Laboratory data

Experiment gives Mo (from specific heat between 1/3 and 2/3 of theta, calorimetric) a Debye temperature of 360 K. Experiments find that Sc (low temperature) has a Debye temperature of 359 K. Experiment gives Tl2Ba2CaCu2O8 (low-temperature limit, calorimetric) a Debye temperature of 255 K. Experiment gives V3Ga (Pm-3n, A15, calorimetric) a Debye temperature of 310 K. Experiments find that Dy (hexagonal, low-temperature value) has a Debye temperature of 186 K. Experiments find that Si (zero-temperature value, extrapolated from 4 K, elastic) has a Debye temperature of 649 K. Experiments find that C (Fd-3m, diamond) has a Debye temperature of 1860 K. Experiment gives Cu (Fm-3m, fcc, approximate, calorimetric) a Debye temperature of 315 K. Experiments find that Ba6Yb2Al4O15 (ceramic, about 95% dense ceramic, elastic, 298 K) has a Debye temperature of 384 K. Experiment gives Al2O3 (R-3c, α-Al2O3, Hill average of single-crystal constants, elastic, 298 K) a Debye temperature of 1040 K. Experiments find that Au (calorimetric) has a Debye temperature of 162 K. Experiment gives Ag (Debye fit where cv is half the Dulong-Petit value, calorimetric) a Debye temperature of 215 K. Experiment gives Sb2Se3 (Pnma, 80 K) a Debye temperature of 240 K. Experiment gives Nb0.85Mo0.15 (bcc) a Debye temperature of 265 K. Experiment gives Ti0.7163Cr0.2837 (β, derived from measured elastic constants by VRH averaging, elastic, 298 K) a Debye temperature of 377 K. Experiment gives Cu (from T^3 range at low temperature, calorimetric) a Debye temperature of 343 K.